formula & method & extinction coefficient \\
\hline
Fe (at 589 nm, 300 K) & experiment & 3.3 \\
In (film, at 10000 nm, 295 K) & experiment & 52 \\
CdTe (at 632 nm, 298 K) & experiment & 0.2 \\
Tb (at 633 nm) & experiment & 2.5 \\
Ni2Si (film, at 590.4 nm, polycrystalline film) & experiment & 2.4 \\
As40S15Se45 (amorphous, film, at 632.8 nm, before light exposure) & experiment & 0.013 \\
W (at 476.9 nm) & experiment & 2.6 \\
Sb (at 400 nm, in the basal plane) & experiment & 2.5 \\
SiO2 (amorphous, at 7936.5 nm, vitreous silica) & experiment & 0.23 \\
As2S3 (amorphous, at 25000 nm) & experiment & 0.2 \\
Sr (at 589 nm) & experiment & 2.1 \\
K (film, at 600 nm, 298 K) & experiment & 1.6 \\
Ni (film, at 1500 nm, indicative, varies with preparation) & experiment & 6.6 \\
Au (film, at 700 nm, very thin film, about 12.6 nm thick) & experiment & 4 \\
YF3 (film, at 193 nm) & experiment & 0.0025 \\
VO2 (film, at 1500 nm, monoclinic, semiconducting phase, CVD at 550 °C, 0.6 L/min O2, 298 K) & experiment & 0.76 \\